Experimental results

Mg2.92Mn1.75Zn2.33(SO4)(OH)12(H2O)4 (δ-mooreite) was studied experimentally, and its density equals 2.665 g/cm³.